Experimental results

compound	density (lab-measured) [g/cm³]
Ba2PuPaO6 (cubic)	8.34
BaSe	4.937
La3Ga5SiO14	5.75
Mn2TaO3 (P6/mmm, powder, hexagonal, X-ray density)	6.41
TiNi	6.4
AgCl (Fm-3m)	5.56
CaC2 (tetragonal)	2.2
CsZnYSe3 (orthorhombic, calculated from lattice parameters, 153 K)	4.864